Reported measurements

Task: give the experimental result for Lu2Cl2C (R-3m, 3R, for Lu-C).
Answer: bond length 2.448 Å

Q: What bond length has been measured for NpO2 (CaF2 type, for Np-O)?
A: 2.35 Å.

Q: What bond length has been measured for BiAsO4 (I41/a, scheelite, for Bi-O)?
A: 2.49 Å.

Task: give the experimental result for Pt(NH3)4(TcO4)2 (P-1, for Pt-N).
Answer: bond length 2.05 Å